When SiC (P63mc, 4H, tentative assignment of EPR centre P1, semi-insulating, for carbon antisite-vacancy pair, 77 K) is measured, the defect level below the conduction band is 1.15 eV.
When SiC (6H, acceptor (-/0), for V) is measured, the defect level below the conduction band is 0.72 eV.
Researchers measured Si (double acceptor, for Zn) and found that its defect level below the conduction band is 0.55 eV.
Researchers measured GaAs (donor, Ga site, for Ge) and found that its defect level below the conduction band is 0.0061 eV.
Researchers measured GaN (electron trap, thermal energy without capture barrier, 1 MeV electron irradiated, for N vacancy) and found that its defect level below the conduction band is 0.06 eV.
Researchers measured Si (dominant acceptor, n-type, for Pt) and found that its defect level below the conduction band is 0.26 eV.
Researchers measured Si (acceptor, for vacancy-oxygen pair (A center)) and found that its defect level below the conduction band is 0.17 eV.
Researchers measured Si (acceptor, probably interstitial, for Os) and found that its defect level below the conduction band is 0.22 eV.
Researchers measured GaN (Mg-related deep trap, for Mg) and found that its defect level below the conduction band is 0.355 eV.
When Si (metastable defect, for interstitial C-substitutional C pair) is measured, the defect level below the conduction band is 0.17 eV.
Researchers measured SiC (P63mc, 4H, 0/- transition, cubic site, donor-like, semi-insulating, for hydrogenated carbon vacancy) and found that its defect level below the conduction band is 1.26 eV.
Researchers measured Si (acceptor, approximate, for vacancy-phosphorus pair (E centre)) and found that its defect level below the conduction band is 0.45 eV.